The band gap is 0 eV for YZn, 2.2 eV for Y2Ta2O5N2, 0 eV for YRuB2 and 0 eV for B12Y.